Reported measurements

Task: give the experimental result for SiC (ceramic, α, sintered, 98% dense, 298 K).
Answer: Young's modulus 428 GPa

Task: give the experimental result for Cu (bonding wire).
Answer: Young's modulus 120 GPa

Q: What Young's modulus has been measured for Si ((001) face, indentation modulus, along [001])?
A: 146 GPa.

Task: give the experimental result for C (amorphous, vitreous carbon).
Answer: Young's modulus 24 GPa

Q: What Young's modulus has been measured for Co (P63/mmc, α, hcp)?
A: 203 GPa.

Task: give the experimental result for Ti3GeC2 (P63/mmc).
Answer: Young's modulus 340 GPa

Q: What Young's modulus has been measured for Al2O3 (ceramic, 99.5% purity)?
A: 382 GPa.

Task: give the experimental result for C (Fd-3m, diamond, 298 K).
Answer: Young's modulus 1050 GPa